Si (vs alpha-Fe; dilute Fe impurity, substitutional, charge +1 (assigned), for Fe, 298 K) by measurement -> isomer shift 0.04 mm/s
InSb (against SnO2 (121Sb), at liquid nitrogen temperature, for Sb) by measurement -> isomer shift -8.56 mm/s
EuMg2 (relative to EuF3/SmF3, 151Eu 21.6 keV, for Eu, 4.2 K) by measurement -> isomer shift -9.02 mm/s
FeTiO3 (R-3, polycrystal, ilmenite, relative to alpha-Fe at room temperature, for Fe, 5 K) by measurement -> isomer shift 1.22 mm/s
SnTe (119Sn, against BaSnO3 at 77 K, for Sn) by measurement -> isomer shift 3.446 mm/s
EuO (153Eu 103-keV transition, relative to Eu2O3, for Eu, 4.2 K) by measurement -> isomer shift 14.5 mm/s
FeOOH (goethite, relative to metallic iron; mineral in coal, for Fe, 298 K) by measurement -> isomer shift 0.37 mm/s
K2SnCl6 (relative to BaSnO3 source, for Sn, 80 K) by measurement -> isomer shift 0.45 mm/s
Pt (relative to alpha-Fe; dilute 57Fe source atoms in this host, sign converted to absorber convention, for Fe, 298 K) by measurement -> isomer shift 0.347 mm/s
NaFeF4 (powder, relative to α-Fe at room temperature, for Fe, 293 K) by measurement -> isomer shift 0.457 mm/s
FeSi (Pm-3m, CsCl structure, relative to alpha-Fe; metastable phase, for Fe) by measurement -> isomer shift 0.26 mm/s
CsClO3 (relative to BaAl4, converted from 133Ba/CaF2 reference via CsCl, for Cs, 4.2 K) by measurement -> isomer shift -0.305 mm/s